As measured, Mg (hexagonal, for Mg, in the basal plane) is found to have a diffusion prefactor D0 of 1.8 cm²/s. As measured, Fe (dilute, paramagnetic range below 911 C, for Si, 1033 to 1184 K) is found to have a diffusion prefactor D0 of 0.72 cm²/s. Ag (infinite dilution, for Hg) was studied experimentally, and its diffusion prefactor D0 equals 0.08 cm²/s. CaCO3 (calcite, for Sr) was studied experimentally, and its diffusion prefactor D0 equals 2.1e-09 cm²/s. Si (interstitial solute, for He) was studied experimentally, and its diffusion prefactor D0 equals 0.11 cm²/s. As measured, Fe0.55Mn0.45 (γ, chemical interdiffusion coefficient, for Mn, 1283 to 1523 K) is found to have a diffusion prefactor D0 of 2.2 cm²/s. As measured, NaAl11O17 (for Na) is found to have a diffusion prefactor D0 of 0.00027 cm²/s. As measured, Cu0.533Zn0.467 (polycrystal, β, ordered, curved Arrhenius plot, value near 300 C, for Zn, 573 K) is found to have a diffusion prefactor D0 of 1 cm²/s. Se (polycrystal, for Sb, 323 to 423 K) was studied experimentally, and its diffusion prefactor D0 equals 2.8e-08 cm²/s. As measured, Zn (for Ga, in the basal plane, 513 to 676 K) is found to have a diffusion prefactor D0 of 0.018 cm²/s. As measured, Al0.42Co0.58 (polycrystal, for Co, 1273 to 1473 K) is found to have a diffusion prefactor D0 of 184 cm²/s. Au (fcc, for Ag) was studied experimentally, and its diffusion prefactor D0 equals 0.024 cm²/s. As measured, Ag (for Ru) is found to have a diffusion prefactor D0 of 180 cm²/s. U (β, chemical diffusion, for Xe, 973 to 1023 K) was studied experimentally, and its diffusion prefactor D0 equals 9e-07 cm²/s. As measured, Cr (bcc, self-diffusion, for Cr) is found to have a diffusion prefactor D0 of 970 cm²/s. Ni55.3Al44.7 (Pm-3m, B2, for In) was studied experimentally, and its diffusion prefactor D0 equals 11 cm²/s. Fe (dilute, for C, 1184 to 1665 K) was studied experimentally, and its diffusion prefactor D0 equals 0.19 cm²/s. PbO (polycrystal, yellow, very uncertain prefactor, for Pb, 761 to 873 K) was studied experimentally, and its diffusion prefactor D0 equals 100000 cm²/s. As measured, Co (for Ni, 1465 to 1570 K) is found to have a diffusion prefactor D0 of 0.1 cm²/s. Ti (β, for H, 793 to 1113 K) was studied experimentally, and its diffusion prefactor D0 equals 0.0019 cm²/s. As measured, Ag (for Sn, 865 to 1210 K) is found to have a diffusion prefactor D0 of 0.25 cm²/s. Al0.915Ag0.085 (chemical interdiffusion coefficient, for Ag, 773 to 868 K) was studied experimentally, and its diffusion prefactor D0 equals 16 cm²/s. SiO2 (amorphous, film, ion implanted, N2 ambient, As below 5e20 cm-3, for As) was studied experimentally, and its diffusion prefactor D0 equals 67 cm²/s. Al (for H, 673 to 873 K) was studied experimentally, and its diffusion prefactor D0 equals 0.11 cm²/s.